Reported measurements

PrB6 (approximate) by measurement -> Néel temperature 7.5 K
HoMn2H2 (C14-derived, approximate) by measurement -> Néel temperature 218 K
U(Co0.25Ni0.75)2Ge2 (P4/nmm, CaBe2Ge2 type) by measurement -> Néel temperature 51 K
Mn3B2O6 (Pnnm, orthorhombic) by measurement -> Néel temperature 35 K
ErAs (film, 150 A epitaxial layer buried in GaAs(100)) by measurement -> Néel temperature 4.5 K
KMn0.488Co0.512F3 by measurement -> Néel temperature 108 K
Au3Mn by measurement -> Néel temperature 140 K
TbSb by measurement -> Néel temperature 16 K